Bi0.94Pb0.06CuSeO (ceramic, total, p-type, contains 5-10 nm nanodots, 823 K) was studied experimentally, and its thermal conductivity equals 0.53 W/(m K).

Fe (commercial purity ingot, 300 K) was studied experimentally, and its thermal conductivity equals 66 W/(m K).

As measured, ZrN (1273 K) is found to have a thermal conductivity of 23 W/(m K).

Al (fcc, 298 K) was studied experimentally, and its thermal conductivity equals 247 W/(m K).

Al2O3 (ceramic, typical value, package substrate ceramic) was studied experimentally, and its thermal conductivity equals 20 W/(m K).

SiC (773 K) was studied experimentally, and its thermal conductivity equals 64 W/(m K).

As measured, ZnSb (99.9999% pure initial material, 80 K) is found to have a thermal conductivity of 12 W/(m K).

As measured, Al2O3 (R-3c, sapphire, along 60° to c, 273 K) is found to have a thermal conductivity of 46 W/(m K).

Mo (1473 K) was studied experimentally, and its thermal conductivity equals 94 W/(m K).

MgO(Al2O3)3.5 (spinel, 308 K) was studied experimentally, and its thermal conductivity equals 14 W/(m K).

Ni (313 K) was studied experimentally, and its thermal conductivity equals 89 W/(m K).

BaSO4 (barite, along b, 298 K) was studied experimentally, and its thermal conductivity equals 1.6 W/(m K).

As measured, MoSi2 (293 K) is found to have a thermal conductivity of 52 W/(m K).

Al (approximate value, 300 K) was studied experimentally, and its thermal conductivity equals 220 W/(m K).

As measured, ZrC (cubic, 293 K) is found to have a thermal conductivity of 19 W/(m K).

Ge (n-type, resistivity 1.89e-6 ohm m, 300 K) was studied experimentally, and its thermal conductivity equals 60 W/(m K).

As measured, C (Fd-3m, diamond, isotopically pure 12C, 104 K) is found to have a thermal conductivity of 41000 W/(m K).

As measured, Li0.05Ni0.95O (p-type, 1373 K) is found to have a thermal conductivity of 3.5 W/(m K).

La0.95Sr0.05FeO3 (perovskite, 1273 K) was studied experimentally, and its thermal conductivity equals 1.8 W/(m K).

Fe (polycrystal, commercially pure ingot iron, about 99.9%, 373 K) was studied experimentally, and its thermal conductivity equals 67 W/(m K).

CaB6 (cubic) was studied experimentally, and its thermal conductivity equals 70 W/(m K).

As measured, ZrC0.98 (Fm-3m, NaCl type, 298 K) is found to have a thermal conductivity of 45 W/(m K).

As measured, NdP5O14 (monoclinic I, along c) is found to have a thermal conductivity of 1.4 W/(m K).

Ti (873 K) was studied experimentally, and its thermal conductivity equals 20 W/(m K).